## Al2SiO5 (sillimanite, at optical frequencies, along b)
Experimental results
electronic permittivity: 2.79

## RbCl (at 589 nm, at sodium D line, not extrapolated to infinite wavelength)
Experimental results
electronic permittivity: 2.231

## Nd3Ga5O12 (Ia-3d, garnet)
Experimental results
electronic permittivity: 3.72

## AlP (F-43m, zinc-blende)
Experimental results
electronic permittivity: 7.5

## GaP (F-43m, zincblende, 298 K)
Experimental results
electronic permittivity: 9

## CaF2 (extrapolated from visible refractive index)
Experimental results
electronic permittivity: 2.036

## InN (P63mc, wurtzite)
Experimental results
electronic permittivity: 6.7

## NaF (square of refractive index, labelled sodium D line)
Experimental results
electronic permittivity: 1.74

## InN
Experimental results
electronic permittivity: 8.4

## CdSe (P63mc, wurtzite, in the basal plane)
Experimental results
electronic permittivity: 5.96

## KBr
Experimental results
electronic permittivity: 2.33

## PbSe (optical frequency)
Experimental results
electronic permittivity: 25